Experiment gives FeCO3 (R-3c, siderite, specific gravity of mineral) a density of 3.8 g/cm³.